Laboratory data

Task: give the experimental result for ZrBr4 (298.15 K).
Answer: formation enthalpy -760.7 kJ/mol

Task: give the experimental result for LiFeO2 (cubic, 298 K).
Answer: formation enthalpy -769 kJ/mol

Task: give the experimental result for LuF3 (orthorhombic).
Answer: formation enthalpy -1701 kJ/mol

Q: What formation enthalpy has been measured for Pb3O2Br2 (Pnma)?
A: -738.06 kJ/mol.

Task: give the experimental result for Sb2Te3 (rhombohedral, 298 K).
Answer: formation enthalpy -56.5 kJ/mol

Q: What formation enthalpy has been measured for ZnS (298 K)?
A: -201.8 kJ/mol.

Q: What formation enthalpy has been measured for PbS (298 K)?
A: -99 kJ/mol.

Q: What formation enthalpy has been measured for NiBr2 (298.15 K)?
A: -211.9 kJ/mol.